Reported measurements

Cd76Ca13 (Pa-3, 2/1 approximant, Tsai-type) | measured | unit cell a = 25.34 Å